Laboratory data

## Fe (Im-3m, polycrystal, bcc)
Lab-measured results
mean surface energy: 2.4 J/m²

## Ni (1523 K)
Lab-measured results
mean surface energy: 1.9 J/m²

## Al2O3 (powder, γ, difference between bare and water-covered surface, close to bare surface value)
Lab-measured results
mean surface energy: 1.7 J/m²

## Cu (high temperature, printed temperature unit doubtful)
Lab-measured results
mean surface energy: 1.6 J/m²

## Ni (fcc, best value, extrapolated to 0 K, 0 K)
Lab-measured results
mean surface energy: 2.3 J/m²

## Au (at elevated temperature)
Lab-measured results
mean surface energy: 1.3 J/m²

## Fe (solid just below melting point, approximate)
Lab-measured results
mean surface energy: 1.8 J/m²

## SiO2 (amorphous, surface enthalpy, dried precipitated silica gel, 296 K)
Lab-measured results
mean surface energy: 0.26 J/m²

## Au (solid at melting point)
Lab-measured results
mean surface energy: 1.4 J/m²

## Au (at high temperature, in vacuum or inert gas)
Lab-measured results
mean surface energy: 1.4 J/m²

## Ag (solid at melting point)
Lab-measured results
mean surface energy: 1.1 J/m²

## Au (approximate average value)
Lab-measured results
mean surface energy: 1.5 J/m²

## Ta (1773 K)
Lab-measured results
mean surface energy: 2.8 J/m²

## ZrO2 (monoclinic, surface enthalpy, anhydrous surface, averaged over facets)
Lab-measured results
mean surface energy: 3.4 J/m²

## Cu (at high bubble-equilibration temperature, uncertainty 300)
Lab-measured results
mean surface energy: 1.7 J/m²

## Ag (approximate, 300 K)
Lab-measured results
mean surface energy: 1.5 J/m²

## Al2O3 (in inert atmosphere, averaged over orientations, 2123 K)
Lab-measured results
mean surface energy: 0.91 J/m²

## Cu (at the melting point)
Lab-measured results
mean surface energy: 1.7 J/m²

## Ag (surface tension of solid, 1183 K)
Lab-measured results
mean surface energy: 1.1 J/m²

## Bi (in vacuum or argon, 512 K)
Lab-measured results
mean surface energy: 0.52 J/m²